composition, source, cohesive energy [kcal/mol]
Cd (sublimation energy), measured, 27
"Hf (heat of atomization at 25 C, 298 K)", measured, 148
"Te (heat of atomization at 298 K, 298 K)", measured, 46
"Mg (heat of atomization at 25 C, 298 K)", measured, 35
Bi (standard enthalpy of formation of gaseous atoms), measured, 49.5
"Ge (enthalpy of formation of gaseous atoms at 298 K, 298 K)", measured, 89.5
"Pu (enthalpy of atomisation at 298 K, 298 K)", measured, 82.3
"Rb (enthalpy of formation of gaseous atoms at 298 K, 298 K)", measured, 19.5